Reported measurements

formula	formation enthalpy (measured) [kcal/mol]
B (amorphous, relative to crystalline boron, 298 K)	0.8
ThS2 (298 K)	-149.3
PbS (298 K)	-22.3
ZrS2 (298 K)	-138
Ca2P2O7 (SOL-A, 298 K)	-797.5
BaI2(H2O) (298 K)	-219.8
PrH2	-49.7
InCl3 (298 K)	-126
HgS (precipitated)	-10.6
CrBr3(H2O)6 (purple [Cr(H2O)6]Br3)	-550.4
CoAl (298 K)	-26.4
CrCl2(H2O)3 (298 K)	-308.9
V5Si3 (298 K)	-110.4
W2B5 (298 K)	-35
Al(NO3)3(H2O)6 (298 K)	-680.65
Sb2O5	-229.6
ScCl3 (298 K)	-215
AuAl2 (298 K)	-30.2
Pr2O3	-437
RbBr (298 K)	-93.5
Ca2Al2O5 (amorphous, glass, 298 K)	-695
PtBr2 (298 K)	-19.2
HgS (red, 298 K)	-13.9
WO2.72 (298 K)	-181.5